Experimental results

Researchers measured CaMgSi2O6 (diopside) and found that its thermal conductivity is 4.933 W/(m K).

When Au (298 K) is measured, the thermal conductivity is 298 W/(m K).

Researchers measured Fe (773 K) and found that its thermal conductivity is 46.3 W/(m K).

When Al2O3 (ceramic) is measured, the thermal conductivity is 21 W/(m K).

Researchers measured SiC (ceramic, 298 K) and found that its thermal conductivity is 60 W/(m K).

When CaMg(CO3)2 (dolomite, 293 K) is measured, the thermal conductivity is 5.3 W/(m K).

Researchers measured Sn38Sb8I8 (298 K) and found that its thermal conductivity is 0.7 W/(m K).

Researchers measured Sb2Te3 (lattice part, p-type, in the basal plane, 298 K) and found that its thermal conductivity is 0.96 W/(m K).

When Si3N4 (ceramic, hot-pressed with MgO sintering additive, 298 K) is measured, the thermal conductivity is 54 W/(m K).

When Pb0.97Ga0.03Te (lattice part, electronic part subtracted, 723 K) is measured, the thermal conductivity is 0.75 W/(m K).

When Rh (smoothed fit to data, 2000 K) is measured, the thermal conductivity is 111.18 W/(m K).

Researchers measured ZrSiO4 (ceramic, corrected to zero porosity, 873 K) and found that its thermal conductivity is 4.652 W/(m K).